Q: What Young's modulus has been measured for ZrO2 (ceramic, structural ceramic)?
A: 200 GPa.

Task: give the experimental result for Cu (298 K).
Answer: Young's modulus 136 GPa